Task: give the experimental result for Ag2SO4.
Answer: melting point 652 °C

Q: What melting point has been measured for Pr(NO3)3(H2O)6 (congruent melting of hydrate)?
A: 56 °C.

Q: What melting point has been measured for SrBr2 (Pnma, orthorhombic)?
A: 643 °C.

Task: give the experimental result for BaS2 (melts with decomposition).
Answer: melting point 925 °C

Task: give the experimental result for YAlO3 (Ti-doped).
Answer: melting point 1880 °C

Q: What melting point has been measured for WC?
A: 2900 °C.

Task: give the experimental result for TiC0.80 (Fm-3m, B1 (NaCl), maximum, approximate composition).
Answer: melting point 3060 °C

Q: What melting point has been measured for Cu9Ag5HgS8 (highest-temperature balkanite polymorph)?
A: 690 °C.